Nb0.9V0.1 | measured | superconducting temperature 6.69 K
Au2Pb | measured | superconducting temperature 1.2 K
Pb (transition midpoint, zero field, EPT-76 scale) | measured | superconducting temperature 7.1999 K
YBa2Cu2.75Ni0.25O7 (oxygen content 7-δ) | measured | superconducting temperature 63 K